Reported measurements

[experimental] Al2O3 (R-3c, ceramic, α, 99.9% pure, 3.96 g/cm3, grain size 1-6 um, 373 K): thermal conductivity = 0.27 W/(cm K)
[experimental] C (Fd-3m, diamond, natural type IIA, from measured diffusivity, 298 K): thermal conductivity = 22 W/(cm K)
[experimental] Ni (fcc, 298 K): thermal conductivity = 0.91 W/(cm K)
[experimental] BeO: thermal conductivity = 2.5 W/(cm K)
[experimental] Zr (1973 K): thermal conductivity = 0.31 W/(cm K)
[experimental] Cr (at least 99.9% pure, 1000 K): thermal conductivity = 0.65 W/(cm K)
[experimental] TiSi2 (polycrystal, 573 K): thermal conductivity = 0.41 W/(cm K)
[experimental] Pt (80 K): thermal conductivity = 0.84 W/(cm K)
[experimental] U0.5Zr0.5O2 (ceramic, sintered, 390.2 K): thermal conductivity = 0.023 W/(cm K)
[experimental] MgO (303.2 K): thermal conductivity = 0.54 W/(cm K)
[experimental] Gd3Sc2Ga3O12 (garnet, Cr,Nd-codoped): thermal conductivity = 0.06 W/(cm K)
[experimental] MnTe0.95As0.05 (p-type thermoelectric material, 673 K): thermal conductivity = 0.006 W/(cm K)
[experimental] Ge: thermal conductivity = 0.63 W/(cm K)
[experimental] SiC (4H, n-type, doping 1e17 cm-3): thermal conductivity = 2.9 W/(cm K)
[experimental] H2O (ice, 273 K): thermal conductivity = 0.022 W/(cm K)
[experimental] VSi2 (polycrystal, 573 K): thermal conductivity = 0.25 W/(cm K)
[experimental] Bi2Te3 (approximate low-temperature maximum, pure crystal, 8 K): thermal conductivity = 0.6 W/(cm K)
[experimental] Rh (fcc, 283 to 373 K): thermal conductivity = 1.5 W/(cm K)
[experimental] AlN (hexagonal, 600 K): thermal conductivity = 0.96 W/(cm K)
[experimental] MgAl7O11.5 (Fd-3m, spinel, 300.67 K): thermal conductivity = 0.13 W/(cm K)
[experimental] BeAl2O4 (Cr-doped (alexandrite)): thermal conductivity = 0.23 W/(cm K)
[experimental] NbC0.759 (ceramic, pressed and sintered, 298.2 K): thermal conductivity = 0.097 W/(cm K)
[experimental] Nb (373 K): thermal conductivity = 0.55 W/(cm K)
[experimental] GaAs (F-43m, zincblende, lattice part, 300 K): thermal conductivity = 0.45 W/(cm K)
[experimental] P (Cmce, polycrystal, black (orthorhombic), recommended value, heat flow approximately in the a-b plane of the crystallites, 100 K): thermal conductivity = 0.31 W/(cm K)
[experimental] Pt (70 K): thermal conductivity = 0.9 W/(cm K)
[experimental] C (film, diamond): thermal conductivity = 6.3 W/(cm K)
[experimental] In (solid, near melting point): thermal conductivity = 0.73 W/(cm K)
[experimental] C (Fd-3m, diamond, natural, type I): thermal conductivity = 10 W/(cm K)
[experimental] Sc (α, 298 K): thermal conductivity = 0.16 W/(cm K)
[experimental] Mo2C (specimen found broken after test, 2376.5 K): thermal conductivity = 0.37 W/(cm K)
[experimental] Al2O3 (R-3c, ceramic, α, 99.9% pure, 3.96 g/cm3, grain size 1-6 um, 293 K): thermal conductivity = 0.39 W/(cm K)